composition, source, formation enthalpy [kJ/mol]
"CuCl (F-43m, zincblende, 298 K)", measured, -134.7
NaHSO4 (298 K), measured, -1125.5
Te3Cl2 (298.15 K), measured, -154.14
KClO3 (298 K), measured, -391
ZrI2, measured, -280
W20O58 (monoclinic), measured, -16200
Tl2Se (298 K), measured, -87.2
Rh2O3 (298 K), measured, -383
RbF (298 K), measured, -553
"MgFe2O4 (magnesioferrite, 298.15 K)", measured, -1441.5
BaCl2 (298.15 K), measured, -860.1
AlI3 (298 K), measured, -311.3
B(OH)3 (298.15 K), measured, -1094.8
Sr(IO3)2 (triclinic), measured, -1060
K2PtCl4 (298 K), measured, -1068
Mg3As2 (298 K), measured, -371.5
TlCl3 (CrCl3 type), measured, -315
PbO2 (298 K), measured, -274.47
AgP2, measured, -44.3
Mg2Ni, measured, -51.9
"MgTiO3 (R-3, geikielite, 298.15 K)", measured, -1572.6
Ti3O5 (298 K), measured, -2445
"CaSiO3 (pseudo-wollastonite, 298 K)", measured, -1628.4
Fe2Ti, measured, -87.4